Measured properties

| composition | band gap [eV], experimental |
|---|---|
| PbS (lightly doped, 300 K) | 0.4 |
| ZnS | 3.7 |
| CdSe (0 K) | 1.8 |
| In0.52Al0.48As (298 K) | 1.5 |